Measured properties

compound, source, density [g/cm³]
"SrSO4 (celestine, specific gravity of mineral)", measured, 4